Measurements on EuCl2 (powder, vs EuF3, for Eu, 298 K) yield an isomer shift of -13.103 mm/s. Measurements on Te (against 125I/Cu, for Te, 77.9 K) yield an isomer shift of 0.53 mm/s. Measurements on K4Fe(CN)6(H2O)3 (relative to alpha-Fe, for Fe, 298 K) yield an isomer shift of -0.05 mm/s. By experiment, one obtains for BaCo0.2Zn0.2Ti0.4Fe11.2O19 (P63/mmc, polycrystal, M-type hexaferrite (magnetoplumbite), 4f1 and 2a sites fitted together, alpha-Fe calibration, for Fe, 298 K) an isomer shift of 0.29 mm/s. Measurements on FeI2 (against Fe metal, high-spin, for Fe, 77 K) yield an isomer shift of 0.99 mm/s. By experiment, one obtains for EuBa2Fe0.03Cu2.97O7 (powder, against natural iron; doublet C, gamma ray parallel to c, for Fe, 77 K) an isomer shift of -0.06 mm/s. By experiment, one obtains for Fe3.2N (ε, against α-iron; Fe with one N neighbour, for Fe, 295 K) an isomer shift of 0.24 mm/s. Measurements on Pr (145 keV line, against annealed 141Ce in CeO2 source, for Pr, 4.2 K) yield an isomer shift of -0.82 mm/s.